Experimental results

Al2SiO5 (at 589 nm, sillimanite, least principal value) | experimental | refractive index 1.654
KAl(SiO3)2 (at 589 nm, leucite, approximate mean, 298 K) | experimental | refractive index 1.51
HfO2 (film, at 600 nm) | experimental | refractive index 2.11
ZnO (at 600 nm, along c, 298 K) | experimental | refractive index 2.0147
Ca3Si2O7 (at 589 nm, rankinite, greatest principal value) | experimental | refractive index 1.65
Mg(OH)2 (P-3m1, at 589 nm, brucite, mean over optical directions) | experimental | refractive index 1.567
K2Hg(SCN)4 (at 589 nm, middle principal value) | experimental | refractive index 1.8
HoOF (at 589 nm, tetragonal, middle principal value) | experimental | refractive index 1.757
Na0.38K0.008Ca0.612Al1.612Si2.388O8 (at 589 nm, labradorite, natural sample, formula from mol% Ab-An-Or, greatest principal value) | experimental | refractive index 1.57
MnWO4 (at 589 nm, hübnerite, middle principal value) | experimental | refractive index 2.22
SnO2 (P42/mnm, at 578 nm, cassiterite, along c, 808 K) | experimental | refractive index 2.1275
CaSO4(H2O)2 (at 486 nm, gypsum, least principal value, 285 K) | experimental | refractive index 1.5262